Measured properties

| formula | melting point [°C], experimental |
|---|---|
| Ag (99.99 wt% min purity) | 961.78 |
| Pt3Al2 (incongruent) | 1397 |
| Pu (ε) | 635 |
| RbCl | 715 |